Laboratory data

[lab-measured] As2S3 (amorphous, 10 K): optical gap = 2.5 eV
[lab-measured] ZnO (P63mc, film, wurtzite, Cu-doped, spray pyrolysis, direct, Tauc plot): optical gap = 3.27 eV
[lab-measured] CuGaSSe (absorption): optical gap = 1.92 eV
[lab-measured] La1.2Y0.8O3 (film, hexagonal, annealed at 600 °C, optical absorption): optical gap = 5.7 eV
[lab-measured] Fe2O3 (film, α, annealed, indirect, 150 nm thick, optical absorption): optical gap = 2.0 eV
[lab-measured] TlGaSe2 (indirect exciton absorption edge, not corrected for exciton binding, free-carrier absorption, 77 K): optical gap = 2.08 eV
[lab-measured] In2O3 (film, Sn-doped (10 wt% SnO2 target), annealed in N2 at 400 C, Burstein-Moss widened): optical gap = 4.17 eV
[lab-measured] In2O3: optical gap = 2.5 eV
[lab-measured] ZnO (film, Al-doped, 1:21 ALD supercycle, DTH recipe, degenerate, Burstein-Moss shifted, Tauc plot): optical gap = 3.45 eV
[lab-measured] EuTe (absorption edge, optical absorption, 298 K): optical gap = 2.0 eV
[lab-measured] TiO2 (I41/amd, polycrystal, anatase, indirect allowed Tauc plot, undoped hollow fibres calcined at 450 C, diffuse reflectance Tauc plot, 298 K): optical gap = 3.02 eV
[lab-measured] SnO2 (tetragonal, in the basal plane, 298 K): optical gap = 3.7 eV